Measured properties

Experiment gives TlBa2CaCu2O7 (Tl-1212, optimally doped) a superconducting temperature of 105 K.
Experiments find that NbO has a superconducting temperature of 0.9 K.
Experiment gives Tl2Ba2Ca2Cu3O10 (zero pressure) a superconducting temperature of 116 K.
Experiment gives ErRh4B4 (upper transition, normal again below 0.93 K) a superconducting temperature of 8.7 K.
Experiment gives YBa2Cu3O6.95 (bulk, self-flux grown) a superconducting temperature of 92 K.
Experiments find that Nb0.9967N0.0033 (nitrogen in solid solution) has a superconducting temperature of 9.12 K.
Experiments find that YBa2Cu3O7 (zero resistance; oxygen content 7-x) has a superconducting temperature of 92 K.
Experiments find that Sn (mean free path 3550 nm) has a superconducting temperature of 3.73 K.